Task: give the experimental result for ZnSiP2 (I-42d, 300 to 1400 K).
Answer: volume thermal expansion coefficient 19.2 10⁻⁶/K

Q: What volume thermal expansion coefficient has been measured for TaVO5 (Pnma, orthorhombic, above 873 K)?
A: -21.9 10⁻⁶/K.

Q: What volume thermal expansion coefficient has been measured for Al (873 K)?
A: 113 10⁻⁶/K.

Q: What volume thermal expansion coefficient has been measured for Tb (P63/mmc, α, close-packed hexagonal, 297 K)?
A: 31 10⁻⁶/K.

Task: give the experimental result for Ga (solid at melting point).
Answer: volume thermal expansion coefficient 54 10⁻⁶/K

Task: give the experimental result for Ni2SiO4 (Pnma, olivine).
Answer: volume thermal expansion coefficient 34 10⁻⁶/K

Q: What volume thermal expansion coefficient has been measured for AsI3 (78 to 194 K)?
A: 170 10⁻⁶/K.

Task: give the experimental result for SiO2 (α quartz, 293 K).
Answer: volume thermal expansion coefficient 34 10⁻⁶/K